compound, source, isomer shift [mm/s]
"XeF4 (solid, relative to Xe hydroquinone clathrate, for Xe, 4.2 K)", experimental, 0.4
"Fe4N (face-centre Fe site, relative to stainless steel, for Fe)", experimental, 0.45
"I2 (against Zn129mTe source, for I, 100 K)", experimental, 0.82
"FeN0.105 (Fm-3m, austenite, vs alpha-Fe at room temperature; Fe with one nearest N, none in second shell (ordered-model fit), for Fe)", experimental, 0.2
"EuScO3 (relative to 151Sm(SmF3), for Eu, 77.6 K)", experimental, 0.88
"I2 (127I, relative to ZnTe, for I)", experimental, -0.58
"Fe3O4 (Fd-3m, magnetite, relative to iron metal; smaller-field sextet of two, for Fe, 297 K)", experimental, 0.67
"FeSO4(H2O)7 (relative to metallic alpha-iron, for Fe)", experimental, 1.27
"FeN0.102 (austenite (fcc), vs α-Fe at RT; Fe with no N in first shell, n in second; ordered-structure fit, for Fe)", experimental, 0.02
"FeBr2(NH3)6 (relative to iron metal, for Fe, 100 K)", experimental, 1.18
"SnCo2O4 (Fd-3m, polycrystal, inverse spinel, against BaSnO3, for Sn, 300 K)", experimental, 0.215
"CuFe2O4 (tetragonal, against 310 stainless steel, octahedral B site, for Fe)", experimental, 0.58
"Mg0.676Fe0.521Al1.773Ti0.018O4 (Fd-3m, spinel, vs room-temperature alpha-iron; Fe3+, larger-area doublet, for Fe, 150 K)", experimental, 0.44
"OsF6 (36.2 keV line of 189Os, relative to 189Ir metal source, for Os)", experimental, -0.78
"AuRb (relative to Au in Pt (197Au, 77 keV), for Au)", experimental, 6.81
"FeSO4 (relative to iron metal, for Fe, 80 K)", experimental, 1.39
"Mn (against 310 stainless steel; dilute Fe solute in host, for Fe, 298 K)", experimental, -0.08
"Na3SbS4(H2O)9 (relative to 121Sb in BaSnO3, for Sb, 80 K)", experimental, -5.7
"Mg0.914Fe0.076Al1.999O4 (Fd-3m, spinel, vs room-temperature alpha-iron; tetrahedral Fe2+, minor doublet; natural, unannealed, for Fe, 150 K)", experimental, 0.94
"Mg0.914Fe0.076Al1.999O4 (Fd-3m, spinel, vs room-temperature alpha-iron; Fe2+, smaller-splitting doublet; quenched from 1000 C, for Fe, 80 K)", experimental, 1.07
"Mg0.676Fe0.521Al1.773Ti0.018O4 (Fd-3m, spinel, vs room-temperature alpha-iron; Fe2+, fitted as distribution over sites, for Fe, 150 K)", experimental, 1.06
"K2RuCl6 (relative to Ru metal, for Ru)", experimental, -0.31
"BiFeO3 (rhombohedrally distorted perovskite, against stainless steel, for Fe, 677 K)", experimental, 0.47
"BaFe11MnO19 (hexaferrite, 4f2 site, relative to alpha-Fe, for Fe, 80 K)", experimental, 0.47
"CaZrTi1.6Nb0.2Fe0.2O7 (polycrystal, zirconolite, relative to metallic iron at 298 K, octahedral Fe site, for Fe, 298 K)", experimental, 0.33
"Fe0.33NbS2 (relative to Fe metal, for Fe, 78 K)", experimental, 0.8
"IF6AsF6 (129I, relative to ZnTe, for I, 90 K)", experimental, -4.68
"Eu2(SO4)3 (relative to EuF3, for Eu, 300 K)", experimental, 0.35
"Fe3O4 (powder, magnetite, relative to alpha-Fe, sextet 2, natural mineral in ore, for Fe, 298 K)", experimental, 0.62
"Cs4Sn(HPO3)3 (relative to α-Sn, for Sn)", experimental, 0.7
"FeOOH (goethite (α), relative to alpha-Fe, for Fe, 298 K)", experimental, 0.35
"Fe2O3 (γ, octahedral site, relative to sodium nitroprusside (SNP), for Fe)", experimental, 0.675